Experiments find that Sc (determined at low temperature) has a Debye temperature of 359 K.